According to lab measurements, Gd0.028Er0.972Al2 has a Curie temperature of 20 K.